Experimental results

- NH4Cr(SO4)2(H2O)12 (at 175 kHz, 298 K): static permittivity (lab-measured) 6.5
- SrTiO3 (298 K): static permittivity (lab-measured) 305